Laboratory data

Experiments find that TiAl has a melting point of 1457 °C.
Experiment gives BeSO4 a melting point of 1127 °C.
Experiment gives NbGe2 (congruent) a melting point of 1680 °C.
Experiments find that Hf3Si2 has a melting point of 2480 °C.
Experiment gives ZnI2 a melting point of 440 °C.
Experiments find that P4O10 has a melting point of 569 °C.
Experiment gives Mn a melting point of 1240 °C.
Experiment gives AlCl3 (under 1700 mm Hg pressure; sublimes at 1 atm) a melting point of 193 °C.
Experiment gives P3N3Cl6 a melting point of 112.8 °C.
Experiment gives W2C (hexagonal L'3) a melting point of 2730 °C.
Experiment gives NaI(H2O)2 a melting point of 68.9 °C.
Experiments find that CsSnCl3 has a melting point of 383 °C.
Experiment gives LaMnO3 a melting point of 1880 °C.
Experiment gives Li2SiO3 a melting point of 1200 °C.
Experiment gives InAsTe3 (incongruent) a melting point of 390 °C.
Experiments find that WC (melts with decomposition) has a melting point of 2780 °C.
Experiments find that B has a melting point of 2077 °C.
Experiments find that Ag3SI has a melting point of 700 °C.
Experiments find that Al2O3 (sapphire) has a melting point of 2072 °C.
Experiment gives Xe2F3AsF6 a melting point of 99 °C.
Experiment gives TlI a melting point of 426 °C.
Experiments find that UO2 has a melting point of 2825 °C.
Experiment gives CuNa2(PO3)4 (monoclinic) a melting point of 710 °C.
Experiments find that MgGa2O4 (spinel, congruent) has a melting point of 1930 °C.